According to lab measurements, InP (298 K) has a band gap of 1.29 eV.